{"formula": "Ca0.5Ti2(PO4)3 (powder, NZP type, along a, 298 to 1273 K)", "source": "experimental", "linear thermal expansion coefficient [10⁻⁶/K]": 6.99}